{"formula": "C (graphite, annealed pyrolytic graphite, along c)", "source": "measured", "thermal conductivity [W/(m K)]": 8}
{"formula": "SiO2 (amorphous, 173 K)", "source": "measured", "thermal conductivity [W/(m K)]": 1.1}
{"formula": "Cd (P63/mmc, hcp, along c, 298 K)", "source": "measured", "thermal conductivity [W/(m K)]": 84}
{"formula": "GeTe (300 K)", "source": "measured", "thermal conductivity [W/(m K)]": 7}
{"formula": "ThO2 (typical value, 273.2 K)", "source": "measured", "thermal conductivity [W/(m K)]": 14}
{"formula": "Ce2S3 (cubic)", "source": "measured", "thermal conductivity [W/(m K)]": 3.9}
{"formula": "BeO (ceramic, 3-7% porosity, 1273 K)", "source": "measured", "thermal conductivity [W/(m K)]": 19}
{"formula": "Al (Fm-3m, fcc, 473 K)", "source": "measured", "thermal conductivity [W/(m K)]": 217}
{"formula": "TiO2 (673 K)", "source": "measured", "thermal conductivity [W/(m K)]": 4.6}
{"formula": "ThO2 (ceramic, pore-free)", "source": "measured", "thermal conductivity [W/(m K)]": 8.5}
{"formula": "LiYF4 (laser crystal, rare-earth-doped, along a)", "source": "measured", "thermal conductivity [W/(m K)]": 6}
{"formula": "N2 (solid, 25 K)", "source": "measured", "thermal conductivity [W/(m K)]": 0.32}
{"formula": "Pb (273 K)", "source": "measured", "thermal conductivity [W/(m K)]": 35}
{"formula": "BaSi2 (approximate, 293 K)", "source": "measured", "thermal conductivity [W/(m K)]": 1.6}
{"formula": "Cu (RRR=300, 160 K)", "source": "measured", "thermal conductivity [W/(m K)]": 421}
{"formula": "Al2O3 (approximate rounded value, 1300 K)", "source": "measured", "thermal conductivity [W/(m K)]": 10}
{"formula": "Mg2Si (undoped, 298 K)", "source": "measured", "thermal conductivity [W/(m K)]": 10}
{"formula": "RbBr (polycrystal, pressed compact, 273 K)", "source": "measured", "thermal conductivity [W/(m K)]": 3.8}
{"formula": "Si (film, n-type polysilicon, resistivity 0.813 mohm cm, 300 K)", "source": "measured", "thermal conductivity [W/(m K)]": 32}
{"formula": "Ag6.5Sb6.5Ge37Te50 (300 K)", "source": "measured", "thermal conductivity [W/(m K)]": 1.9}
{"formula": "Si3N4 (ceramic, β, parallel to hot-pressing direction, hot-pressed 1800 °C, 3.5 wt% Y2O3 additive, 298 K)", "source": "measured", "thermal conductivity [W/(m K)]": 78}
{"formula": "Ag (99.9% pure, 293 K)", "source": "measured", "thermal conductivity [W/(m K)]": 407}
{"formula": "Si3N4 (β, along a)", "source": "measured", "thermal conductivity [W/(m K)]": 69}
{"formula": "Nb (Im-3m, bcc, 298 K)", "source": "measured", "thermal conductivity [W/(m K)]": 53}
{"formula": "ZrC", "source": "measured", "thermal conductivity [W/(m K)]": 21}
{"formula": "Ba0.74Fe3CoSb12 (filled skutterudite, average over 300-800 K, 300 to 800 K)", "source": "measured", "thermal conductivity [W/(m K)]": 2.8}
{"formula": "TiN (film, approximate, heater electrode in memory cell)", "source": "measured", "thermal conductivity [W/(m K)]": 8}
{"formula": "Mg2SiO4 (at theoretical density, 373 K)", "source": "measured", "thermal conductivity [W/(m K)]": 5.4}
{"formula": "Pd (83 K)", "source": "measured", "thermal conductivity [W/(m K)]": 77}
{"formula": "UO2 (1473 K)", "source": "measured", "thermal conductivity [W/(m K)]": 2.5}
{"formula": "Bi2Te3 (film, n-type polycrystalline co-evaporated film)", "source": "measured", "thermal conductivity [W/(m K)]": 1.3}
{"formula": "Mg7Si8O22(OH)2 (polycrystal, anthophyllite, 298 K)", "source": "measured", "thermal conductivity [W/(m K)]": 4}